Experimental results

Ag12Al12Si12O48 (Pm-3m, zeolite A, dehydrated) | measured | unit cell a = 12.295 Å
MoO3 (molybdite) | measured | unit cell a = 3.954 Å, b = 13.808 Å, c = 3.69 Å
BaCa2Al6Si9O30(H2O)2 (P6/mcc, armenite, natural mineral) | measured | unit cell a = 10.69 Å, c = 13.9 Å
BaU6O19(H2O)11 (billietite) | measured | unit cell a = 7.14 Å, b = 12.08 Å
YbGaZnO4 (R-3m, (1,1)-type) | measured | unit cell c = 25.15 Å
CaSO4 (anhydrite) | measured | unit cell a = 6.998 Å, b = 6.245 Å, c = 7.006 Å
Bi0.79Cd0.21O1.395 (Im-3m, anti-α-AgI type) | measured | unit cell a = 4.281 Å
Rb2MgSi5O12 (Ia-3d, powder, pollucite type) | measured | unit cell a = 13.53 Å
NH4HSO4 (triclinic) | measured | unit cell a = 14.24 Å, b = 4.56 Å
Pb2P2S6 (monoclinic) | measured | unit cell c = 9.401 Å
Rh20Si13 (P63/m, Rh20Si13 type) | measured | unit cell a = 11.851 Å, c = 3.623 Å
LiNi0.333Co0.333Mn0.333O2 (R-3m, α-NaFeO2 type) | measured | unit cell a = 2.867 Å, c = 14.25 Å
La0.3Sr0.7Co0.5Al0.3Fe0.2O2.54 (Pm-3m, ceramic, cubic perovskite, vacuum quenched) | measured | unit cell a = 3.848 Å
(ZrO2)0.8891(Y2O3)0.1109 (cubic, yttria-stabilized) | measured | unit cell a = 5.145 Å
GdBrH0.69 (R-3m) | measured | unit cell a = 3.869 Å, c = 29.15 Å
Ce2O3 (hexagonal) | measured | unit cell a = 3.888 Å, c = 6.062 Å
MgMn2O4 (tetragonally distorted spinel, face-centred pseudo-cubic cell, 298 K) | measured | unit cell c = 9.28 Å
Cs3Tl2Cl9 (hexagonal, Cs3Tl2Cl9 type) | measured | unit cell a = 12.82 Å, c = 18.27 Å
Ce5S4Cl(AsS3)2 | measured | unit cell a = 35.571 Å, b = 7.043 Å, c = 7.061 Å
Ca5WN5 (hexagonal) | measured | unit cell a = 11.4 Å, c = 7.45 Å
Si (α) | measured | unit cell a = 5.431 Å
AlNH4HP3O10 | measured | unit cell a = 11.643 Å, b = 4.918 Å, c = 8.705 Å
Ba5Pb3 (tI32) | measured | unit cell a = 9.04 Å, c = 16.816 Å
CoK2P4O12(H2O)5 | measured | unit cell a = 12.955 Å, b = 16.294 Å, c = 7.432 Å
GeV4S8 (orthorhombic, 4 K) | measured | unit cell a = 6.796 Å, b = 6.84 Å, c = 9.641 Å
Al60.3Cu30Fe9.7 (pentagonal quasicrystal, period along fivefold axis, annealed at 708 C) | measured | unit cell c = 84.49 Å
Sb2S3 (stibnite) | measured | unit cell a = 11.229 Å, b = 11.311 Å, c = 3.836 Å
SrNa0.5Os0.5O3 (perovskite, pseudocubic subcell, cube root of volume per formula unit) | measured | unit cell a = 4.065 Å
La2Ti2O7 | measured | unit cell a = 7.8 Å, b = 5.54 Å, c = 13.01 Å
CoAsS (cobaltite, pseudocubic cell, 298 K) | measured | unit cell a = 5.578 Å
C (P6/mmm, chaoite) | measured | unit cell a = 8.948 Å, c = 14.078 Å
Se (P3121, γ, A8, 298 K) | measured | unit cell a = 4.366 Å, c = 4.954 Å